In the laboratory, Si (amorphous, film, solar-cell amorphous silicon) shows a band gap of 1.8 eV.
According to lab measurements, KBr (Fm-3m, rocksalt, direct, Γ15(3/2)-Γ1 interband threshold, optical absorption, 80 K) has a band gap of 7.8 eV.
In the laboratory, HfS2 (P-3m1, C6, indirect) shows a band gap of 2.0 eV.
In the laboratory, InAs (approximate value) shows a band gap of 0.4 eV.
According to lab measurements, CdTe (film, absorber layer in CdTe/CdS solar cell) has a band gap of 1.4 eV.
In the laboratory, AlP (F-43m, zincblende, indirect) shows a band gap of 2.5 eV.
In the laboratory, HgI2 shows a band gap of 2.1 eV.
According to lab measurements, TlBr (cubic, 298 K) has a band gap of 2.7 eV.